Experimental results

Experiments find that InP (1.8e+15 carriers per cm³, n-type, Fe-doped, partly compensated, LEC-grown, Hall, 77 K) has an electron mobility of 23200 cm²/(V s).